Experiments find that Cr0.57Al0.43N (film, magnetron sputtered coating, Poisson's ratio 0.25 assumed) has a Young's modulus of 342 GPa. Experiment gives PbF2 (Fm-3m, β) a Young's modulus of 60.6 GPa. Experiment gives BeO (ceramic, 298 K) a Young's modulus of 379 GPa. Experiments find that Ta has a Young's modulus of 177 GPa. Experiment gives KPb2Cl5 (P21/c, E3, along axis 3, approximate) a Young's modulus of 27 GPa. Experiment gives MgO (ceramic, 293 K) a Young's modulus of 250 GPa. Experiments find that Cd (polycrystal) has a Young's modulus of 50.33 GPa. Experiment gives Ti (hcp) a Young's modulus of 120.2 GPa.